Reported measurements

## K2AlF5 (Pbcn, K2AlF5-2, bridging F(6), for Al-F, 293 K)
Experimental results
bond length: 1.9224 Å

## H2O (P63/mmc, ice Ih, three neighbours within the sheets, for O-O)
Experimental results
bond length: 2.765 Å

## BaNiS2 (P4/nmm, tetragonal, apical S of square pyramid, for Ni-S)
Experimental results
bond length: 2.318 Å

## IrAs3 (Im-3, skutterudite, for Ir-As, 298 K)
Experimental results
bond length: 2.45 Å

## N3P3F6 (exocyclic bond, for P-F)
Experimental results
bond length: 1.52 Å

## KCl0.96Br0.04 (for K-Br, 80 K)
Experimental results
bond length: 3.195 Å

## Yb3Fe5O12 (Ia-3d, garnet, longer of two R-O distances, for Yb-O, 673 K)
Experimental results
bond length: 2.41 Å

## NH4MgPO4(H2O)6 (average, for P-O)
Experimental results
bond length: 1.537 Å